Laboratory data

| formula | resistivity [μΩ cm], lab-measured |
|---|---|
| Cu0.358Pd0.642 (25 wt% Cu, 100 K) | 44.12 |